| composition | Young's modulus [GPa], measured |
|---|---|
| Fe0.938Si0.062 (Fe-3.2 wt% Si, along [111]) | 295 |
| Y3Al5O12 (Nd-doped laser crystal) | 282 |
| Er | 66 |
| BeO (polycrystal, 298 K) | 396 |
| Ti (P63/mmc, polycrystal, α, hcp, untextured, 298 K) | 115 |
| Al2O3 (ceramic, 99.8% Al2O3, 0.2% MgO, 96% dense, 1273 K) | 343 |
| Fe (polycrystal, α (bcc), approximate value) | 210 |
| Pr | 37.9 |